Values from experiment

compound & method & refractive index \\
\hline
Na2Al2Si3O10(H2O)2 (natrolite, red light, greatest principal value) & experiment & 1.489 \\